Values from experiment

Researchers measured NbO2 (tetragonal, 298 K) and found that its standard entropy is 54 J/(mol K).
When Hg2Cl2 (I4/mmm, calomel, 298.15 K) is measured, the standard entropy is 192 J/(mol K).
When Gd2O3 (cubic, 298.15 K) is measured, the standard entropy is 151 J/(mol K).
When GaI3 (Cmcm, 298.15 K) is measured, the standard entropy is 204 J/(mol K).